LaRu₃Si₂ has no bandgap: it is a metal.

What is the bandgap of Rh₃La₇? It has none, as it is a metal.